How wide is the band gap in RuSe2? It's around 0.9 eV.

Eg(ZnSe) = 2.7 eV.